Values from experiment

Experiment gives Al2SiO5 (Pnnm, andalusite, Hill average from single-crystal elastic constants, 298 K) a longitudinal speed of sound of 9.668 km/s.
Experiment gives Mg0.75Fe0.25Al2O4 (Fd-3m, spinel, Hill average from single-crystal constants) a longitudinal speed of sound of 9.247 km/s.
Experiment gives KCoF3 (Pm-3m, cubic perovskite, isotropic Hill average of measured single-crystal elastic constants, 298 K) a longitudinal speed of sound of 5.752 km/s.
Experiments find that TiO2 (P42/mnm, rutile, Hill average from single-crystal constants, 298 K) has a longitudinal speed of sound of 9.262 km/s.
Experiment gives Sn (I41/amd, white, 298 K) a longitudinal speed of sound of 3.3 km/s.
Experiment gives CaMgSi2O6 (diopside, Hill average from single-crystal elastic constants, 298 K) a longitudinal speed of sound of 7.859 km/s.
Experiment gives MnF2 (in the basal plane, 300 K) a longitudinal speed of sound of 6.25 km/s.
Experiments find that SiO2 (quartz, thickness direction of transducer element) has a longitudinal speed of sound of 5.7 km/s.
Experiment gives SiO2 (amorphous, 298 K) a longitudinal speed of sound of 5.951 km/s.
Experiments find that ZnO (zincite) has a longitudinal speed of sound of 6.4 km/s.
Experiments find that Be has a longitudinal speed of sound of 13.15 km/s.
Experiment gives In (298 K) a longitudinal speed of sound of 2.46 km/s.
Experiment gives Al2O3 (α) a longitudinal speed of sound of 11.2 km/s.
Experiment gives RbCl (Fm-3m, rock salt, Hill average from single-crystal stiffnesses, 298 K) a longitudinal speed of sound of 3.07 km/s.
Experiment gives CaMgSi2O6 (diopside, quasi-longitudinal, along [101]) a longitudinal speed of sound of 6.94 km/s.
Experiments find that Cu has a longitudinal speed of sound of 4.91 km/s.
Experiments find that TeO2 (paratellurite, along [100], 293 K) has a longitudinal speed of sound of 3.051 km/s.
Experiment gives MgAl2O4 (Fd-3m, spinel, along [110]) a longitudinal speed of sound of 10.22 km/s.
Experiment gives TiO2 (P42/mnm, polycrystal, rutile) a longitudinal speed of sound of 9.2 km/s.
Experiment gives Mg1.86Fe0.14SiO4 (olivine, quasi-longitudinal, along [101]) a longitudinal speed of sound of 8.826 km/s.
Experiment gives MnO (Fm-3m, rock salt, Hill average of single-crystal constants, 303 K) a longitudinal speed of sound of 6.828 km/s.
Experiments find that Al1.9Cr0.1O3 (R-3c, polycrystal, α-corundum structure) has a longitudinal speed of sound of 10.77 km/s.
Experiment gives NaBrO3 (along [110], 298 K) a longitudinal speed of sound of 3.93 km/s.
Experiment gives V (Im-3m, polycrystal, bcc, powder-sintered, textured) a longitudinal speed of sound of 6.03 km/s.
Experiments find that CoF2 (P42/mnm, rutile, isotropic Hill average from single-crystal elastic constants, 298 K) has a longitudinal speed of sound of 5.438 km/s.
Experiments find that Ge has a longitudinal speed of sound of 5.41 km/s.
Experiments find that RbCl (Fm-3m, rock salt, Hill average of single-crystal elastic constants, 300 K) has a longitudinal speed of sound of 3.07 km/s.
Experiment gives MnF2 (P42/mnm, rutile, isotropic Hill average from single-crystal elastic constants, 298 K) a longitudinal speed of sound of 5.777 km/s.
Experiment gives Nd3Ga5O12 (Ia-3d, garnet, Hill average of single-crystal elastic constants, 293 K) a longitudinal speed of sound of 6.487 km/s.
Experiment gives SiO2 (quartz, isotropic polycrystalline average) a longitudinal speed of sound of 6.05 km/s.
Experiments find that CaSO4 (Cmcm, anhydrite) has a longitudinal speed of sound of 6.15 km/s.
Experiment gives ZnO (zincite, along c, 293 K) a longitudinal speed of sound of 6.3 km/s.